## GaN (P63mc, film, wurtzite, donor, from free hole-neutral donor line, for Si, 9 K)
Experimental results
defect level below the conduction band: 34 meV